Researchers measured Ti (673 K) and found that its thermal conductivity is 19.4 W/(m K).
Researchers measured BaTiO3 (ceramic, 373 K) and found that its thermal conductivity is 2.8 W/(m K).
Researchers measured Ge (n-type thermoelectric material, 973 K) and found that its thermal conductivity is 20 W/(m K).
Researchers measured Pt (293 K) and found that its thermal conductivity is 71.4 W/(m K).
When Fe2O3 (hematite, 293 K) is measured, the thermal conductivity is 11.28 W/(m K).
When KBe2BO3F2 (R32) is measured, the thermal conductivity is 2.5 W/(m K).
When Li2TiO3 (773 K) is measured, the thermal conductivity is 1.8 W/(m K).
When Ta (100 K) is measured, the thermal conductivity is 59 W/(m K).
Researchers measured Al6Si2O13 (ceramic, mullite, bulk density 3.158 g/cm3) and found that its thermal conductivity is 5.2 W/(m K).
When In (from heat flux at 100 K/cm gradient) is measured, the thermal conductivity is 82 W/(m K).
When LiH (Fm-3m, NaCl type, 373 K) is measured, the thermal conductivity is 10.5 W/(m K).
When NaCl (halite, mineral cement in sandstone, 293 K) is measured, the thermal conductivity is 5.7 W/(m K).
Researchers measured SiO2 (amorphous, fused silica, 173 K) and found that its thermal conductivity is 1.17 W/(m K).
When BeO (highest-purity specimen, 300 K) is measured, the thermal conductivity is 272 W/(m K).
When SiC (293 K) is measured, the thermal conductivity is 100 W/(m K).
Researchers measured BeO (ceramic, typical value, 773 K) and found that its thermal conductivity is 92 W/(m K).
Researchers measured Bi (highest-purity specimen, 100 K) and found that its thermal conductivity is 22 W/(m K).
When H2O (ice, approximate value, 273 K) is measured, the thermal conductivity is 2.22 W/(m K).
Researchers measured Ti4AlN2.9 (413 MAX phase, lattice part, electronic part subtracted via Wiedemann-Franz, 1300 K) and found that its thermal conductivity is 10 W/(m K).
When Al (99% pure, 173.15 K) is measured, the thermal conductivity is 209.34 W/(m K).
Researchers measured Al2O3 (ceramic, approximate, dense substrate) and found that its thermal conductivity is 30 W/(m K).
Researchers measured SiO2 (amorphous, 373 K) and found that its thermal conductivity is 1.7 W/(m K).
When V (polycrystal, 173.2 K) is measured, the thermal conductivity is 32 W/(m K).
Researchers measured KH2PO4 (in the basal plane, 319 K) and found that its thermal conductivity is 1.34 W/(m K).
When C (Fd-3m, polycrystal, diamond, high quality CVD diamond, 300 K) is measured, the thermal conductivity is 2000 W/(m K).
When Mg2Al4Si5O18 (ceramic, cordierite, approximate typical value) is measured, the thermal conductivity is 4 W/(m K).
When Au (273 to 373 K) is measured, the thermal conductivity is 296.5 W/(m K).
When KH2PO4 (along c, 312 K) is measured, the thermal conductivity is 1.2139 W/(m K).
When ZnO (P63mc, wurtzite, in the basal plane) is measured, the thermal conductivity is 60 W/(m K).
Researchers measured Bi2Te3 (heavily doped thermoelectric material, total conductivity, 300 K) and found that its thermal conductivity is 1.51 W/(m K).
Researchers measured CaCO3 (R-3c, calcite, in the basal plane, 273 K) and found that its thermal conductivity is 3.473 W/(m K).
Researchers measured Al2O3 (ceramic, about 99.6% pure alumina substrate) and found that its thermal conductivity is 33 W/(m K).